As measured, VO (face-centred cubic) is found to have a melting point of 1790 °C. NH4SO3NH2 was studied experimentally, and its melting point equals 131 °C. As measured, CdO (cubic) is found to have a melting point of 1430 °C. Re (P63/mmc, hcp) was studied experimentally, and its melting point equals 3167 °C. (SrSO4)2(Na2SO4)3 was studied experimentally, and its melting point equals 965 °C. Al (commercial-purity Al 99.5%) was studied experimentally, and its melting point equals 658 °C. As measured, RbClO4 is found to have a melting point of 550 °C. As measured, CaNdAl3O7 (P-421m, melilite type, congruent) is found to have a melting point of 1745 °C. HfC (melting or dissociation, not distinguished) was studied experimentally, and its melting point equals 3890 °C. As measured, Al2O3 (ceramic, α) is found to have a melting point of 2060 °C. As measured, In is found to have a melting point of 156.4 °C. As measured, P (yellow phosphorus) is found to have a melting point of 44 °C. As measured, NbAl3 is found to have a melting point of 1680 °C. As measured, Na2CO3(H2O)10 is found to have a melting point of 32 °C. As measured, RuB2 (incongruent (peritectic)) is found to have a melting point of 1600 °C. As measured, Ti (β) is found to have a melting point of 1690 °C. As measured, GaMg2 (incongruent) is found to have a melting point of 441 °C. As measured, P (white (cubic)) is found to have a melting point of 44.1 °C. NbC was studied experimentally, and its melting point equals 3400 °C. F5TeOSO2F was studied experimentally, and its melting point equals -99.4 °C. As measured, Mn5Si3 is found to have a melting point of 1285 °C. InP (F-43m, zincblende) was studied experimentally, and its melting point equals 1062 °C. Be (P63/mmc, hcp) was studied experimentally, and its melting point equals 1280 °C. Ti5Si3 (hexagonal) was studied experimentally, and its melting point equals 2130 °C. As measured, SrCl2 is found to have a melting point of 870 °C. As measured, GaSb (zinc blende) is found to have a melting point of 702 °C. Mn6GaSb4 (tetragonal, incongruent) was studied experimentally, and its melting point equals 736 °C. As measured, Na4V2O7 is found to have a melting point of 640 °C. As measured, PF5 is found to have a melting point of -93.8 °C. ZnSb was studied experimentally, and its melting point equals 544 °C. As measured, S (P21/c, beta monoclinic) is found to have a melting point of 115.21 °C. TlGe2Se3 (incongruent) was studied experimentally, and its melting point equals 437 °C.